Laboratory data

composition, source, density [g/cm³]
B4C, experimental, 2.6
Nb2AlC (ceramic), experimental, 6.44
B4C (ultimate (fully dense) density), experimental, 2.52
"Al0.1CrFeCoNi (polycrystal, fcc, as-cast)", experimental, 8.05